Experiment gives NdO0.9F0.1FeAs a superconducting temperature of 53 K.